{"formula": "TiAl (L10)", "source": "lab-measured", "Young's modulus [GPa]": 175}
{"formula": "SiC (β, whisker, supplier's data)", "source": "lab-measured", "Young's modulus [GPa]": 490}
{"formula": "W (same in all directions)", "source": "lab-measured", "Young's modulus [GPa]": 390}
{"formula": "Ti50Zr10Nb10Ta30 (polycrystal, bcc, cold rolled 99% then annealed at 873 K, nanocrystalline)", "source": "lab-measured", "Young's modulus [GPa]": 42}
{"formula": "TaN (hcp)", "source": "lab-measured", "Young's modulus [GPa]": 575.6}
{"formula": "Ta (fiber or wire)", "source": "lab-measured", "Young's modulus [GPa]": 193}
{"formula": "Al2O3 (polycrystal, α, fibre, >99 wt% pure, tensile)", "source": "lab-measured", "Young's modulus [GPa]": 380}
{"formula": "Fe0.91Ni0.09 (polycrystal, isotropic value)", "source": "lab-measured", "Young's modulus [GPa]": 192.5}
{"formula": "C (Fd-3m, diamond)", "source": "lab-measured", "Young's modulus [GPa]": 1128}
{"formula": "W (single crystal or bulk)", "source": "lab-measured", "Young's modulus [GPa]": 410}
{"formula": "Al (polycrystal, 1145 commercial-purity, annealed, 298 K)", "source": "lab-measured", "Young's modulus [GPa]": 69}
{"formula": "Fe (α, bulk)", "source": "lab-measured", "Young's modulus [GPa]": 208.2}
{"formula": "SiC (ceramic, hot-pressed, over 99% dense)", "source": "lab-measured", "Young's modulus [GPa]": 440}
{"formula": "GaP (computed from single-crystal stiffnesses, along [100])", "source": "lab-measured", "Young's modulus [GPa]": 103.4}
{"formula": "Al (323 K)", "source": "lab-measured", "Young's modulus [GPa]": 69.2}
{"formula": "Mg (hexagonal, 298 K)", "source": "lab-measured", "Young's modulus [GPa]": 45.2}